Experimental results

| composition | linear thermal expansion coefficient [10⁻⁶/K], measured |
|---|---|
| CuCl (F-43m, zincblende, 298 K) | 13.6 |
| Mg (99.8% pure, 293 K) | 25.2 |
| NaTl (550 K) | 88 |
| Ti2AlC (ceramic) | 9.62 |
| H2O (P63/mmc, ice Ih, 213.15 K) | 41.5 |
| Pu (Fm-3m, δ, mean over phase range, on heating) | -8.2 |
| SiO2 (amorphous, quartz glass, quartz glass, >95% SiO2, 293 to 573 K) | 0.627 |
| Au (283 K) | 14.08 |
| Zr0.913Y0.087O1.957 | 11 |
| Dy (polycrystal, 273 to 373 K) | 9 |
| NaCl (Fm-3m, NaCl structure, 300 K) | 40.4 |
| MgO (ceramic, cubic, 293 to 1270 K) | 14 |
| SiO2 (amorphous, silica glass, mean over range, 273 to 1273 K) | 0.5 |
| AgGaTe2 (I-42d, powder, chalcopyrite, along a, 301 K) | 15.1 |
| Cr0.9393Fe0.0553Mn0.0054 (bcc, antiferromagnetic Invar region, approximate, 233 to 313 K) | 1 |
| Cu (polycrystal, annealed) | 16.9 |
| Sb (800 K) | 11.7 |
| Dy2O3 (approximate, one value for several rare-earth oxides, 298 to 933 K) | 8.1 |
| MgAl2O4 (Fd-3m, spinel, 298 K) | 7.6 |
| SnSb (298 K) | 15.8 |
| Os (P63/mmc, hcp, in the basal plane, 298 K) | 3.9 |
| Al2O3 (50 to 873 K) | 6.2 |
| KI (12 K) | 1 |
| Sb (along c, 273 K) | 17.3 |